compound & method & heat of adsorption [kcal/mol] \\
\hline
Co (film, initial heat, low coverage, evaporated film, for O2) & experiment & 100 \\
Rh (initial differential heat, zero-coverage limit, for C2H4) & experiment & 50 \\
Mn2O3 (chemisorption, low coverage, surface pre-oxidized in oxygen, for CO, 298 K) & experiment & 62 \\
MgO ((100) face, for CH4) & experiment & 3 \\
W ((100) face, for H2) & experiment & 33 \\
Cr2O3 (powder, outgassed at 400 C, small gas charges, for H2, 90 K) & experiment & 5.1 \\
C (graphite, graphitized carbon black, initial differential heat, approximate, for n-propanol) & experiment & 8.1 \\
Co (film, initial value, falls with coverage, for O2, 298 K) & experiment & 100 \\
Na12Al12Si12O48 (zeolite A, dehydrated zeolite, differential heat at loading 15 cc STP/g, for N2, 195 to 273 K) & experiment & 6.5 \\